Measured properties

Ba4Mn2Si2Te9 (orthorhombic, calculated from X-ray cell) by measurement -> density 5.267 g/cm³
Al (commercial-purity 2S-O) by measurement -> density 2.71 g/cm³
In(OH)3 (Im-3, dzhalindite, X-ray density from cell) by measurement -> density 4.34 g/cm³
BaMn2FeSi2O8(OH) (orthoericssonite) by measurement -> density 4.22 g/cm³
Ba2Zn2Fe12O22 (Y-type hexaferrite, X-ray density) by measurement -> density 5.46 g/cm³
Cu(UO2)3(SeO3)3(OH)2(H2O)7 (marthozite, calculated from X-ray cell) by measurement -> density 4.7 g/cm³
Ga3Ge6Ni13 (P3121, X-ray density) by measurement -> density 8.74 g/cm³
Mg(AsO3OH)(H2O)7 (C2/c, rösslerite, calculated from X-ray cell) by measurement -> density 1.948 g/cm³
Mn2P by measurement -> density 6.33 g/cm³
LiCoO2 (R-3m, α-NaFeO2 type, theoretical density of the crystal) by measurement -> density 5.06 g/cm³
SiC (polycrystal, α, sublimed, 99.3% dense, 2000 um grains) by measurement -> density 3.186 g/cm³
P (amorphous, red, 298 K) by measurement -> density 2.16 g/cm³